Zr (polycrystal, at 590 nm) by measurement -> refractive index 1.99
Cs2Mg(SO4)2(H2O)6 (at 486.1 nm, monoclinic Tutton's salt, least principal value) by measurement -> refractive index 1.4912
CdTe (at 633 nm) by measurement -> refractive index 2.87
Mg(UO2)2(PO4)2(H2O)8 (at 589 nm, meta-saléeite, natural mineral, biaxial, middle principal value) by measurement -> refractive index 1.57
Na4AlBeSi4O12Cl (at 589 nm, tugtupite, translucent faceted specimens, in the basal plane) by measurement -> refractive index 1.492
Ni (film, at 582 nm) by measurement -> refractive index 1.96
CaCO3 (Pnma, at 587.57 nm, aragonite, greatest principal value, 293 K) by measurement -> refractive index 1.6852
Na2Ca3Si6O16 (at 589 nm, devitrite, middle principal value) by measurement -> refractive index 1.57